{"formula": "BaPb0.7Bi0.3O3 (film, evaporated on glass and annealed, nominal composition)", "source": "experimental", "superconducting temperature [K]": 13}